CaSO4 (β, 298 K) | lab-measured | formation enthalpy -339 kcal/mol
TeCl4 (298 K) | lab-measured | formation enthalpy -77 kcal/mol
V4O7 (298 K) | lab-measured | formation enthalpy -631 kcal/mol
Nd2S3 (298 K) | lab-measured | formation enthalpy -265 kcal/mol
SnS | lab-measured | formation enthalpy -23 kcal/mol
Na2SO3 (298 K) | lab-measured | formation enthalpy -260 kcal/mol
Co(NH3)5(H2O)(NO3)3 (derived from solubility versus temperature) | lab-measured | formation enthalpy -354 kcal/mol
NpCl4 (298 K) | lab-measured | formation enthalpy -236 kcal/mol
PbO2 (298 K) | lab-measured | formation enthalpy -66 kcal/mol
CsCl (Pm-3m, CsCl structure, 298 K) | lab-measured | formation enthalpy -107 kcal/mol
Fe2Al4Si5O18 (ferrocordierite) | lab-measured | formation enthalpy -2020 kcal/mol
CaSiO3 (298 K) | lab-measured | formation enthalpy -377 kcal/mol
GeI4 (298 K) | lab-measured | formation enthalpy -30 kcal/mol
HfC (cubic face-centered) | lab-measured | formation enthalpy -55 kcal/mol
ZrSi (orthorhombic) | lab-measured | formation enthalpy -35 kcal/mol
Ca2SiO4 (298 K) | lab-measured | formation enthalpy -538 kcal/mol
Al6Si2O13 (mullite, 298 K) | lab-measured | formation enthalpy -1630 kcal/mol
AlCl3 (298 K) | lab-measured | formation enthalpy -166 kcal/mol
Li2SO4 (A, 298 K) | lab-measured | formation enthalpy -343 kcal/mol
FeS2 (marcasite, 298 K) | lab-measured | formation enthalpy -40 kcal/mol
UO2.92 (298 K) | lab-measured | formation enthalpy -292 kcal/mol
UOCl3 (298 K) | lab-measured | formation enthalpy -284 kcal/mol
CdO (291 K) | lab-measured | formation enthalpy -65 kcal/mol
NbCl5 | lab-measured | formation enthalpy -188 kcal/mol
PdS2 (298 K) | lab-measured | formation enthalpy -19 kcal/mol
Co2P (298 K) | lab-measured | formation enthalpy -47 kcal/mol
Ba(OH)2 | lab-measured | formation enthalpy -219 kcal/mol
Ag2C2 | lab-measured | formation enthalpy 87 kcal/mol
PtI4 (298 K) | lab-measured | formation enthalpy -17 kcal/mol
SiO2 (quartz, 298 K) | lab-measured | formation enthalpy -218 kcal/mol
Co(OH)2 (pink) | lab-measured | formation enthalpy -129 kcal/mol
K2SO4 (β, 298 K) | lab-measured | formation enthalpy -343 kcal/mol